{"formula": "AsS (realgar, specific gravity, rounded)", "source": "experimental", "density [g/cm³]": 3.5}
{"formula": "Rh (at STP)", "source": "experimental", "density [g/cm³]": 12.41}
{"formula": "ZrO(OH)2", "source": "experimental", "density [g/cm³]": 3.25}
{"formula": "BaS (cubic, 293 K)", "source": "experimental", "density [g/cm³]": 4.3}
{"formula": "K2S2", "source": "experimental", "density [g/cm³]": 1.95}
{"formula": "NaCaPO4 (Pmn21, buchwaldite, calculated from X-ray cell)", "source": "experimental", "density [g/cm³]": 3.21}
{"formula": "SrB6 (Pm-3m)", "source": "experimental", "density [g/cm³]": 3.39}
{"formula": "CdS (greenockite, hexagonal)", "source": "experimental", "density [g/cm³]": 4.82}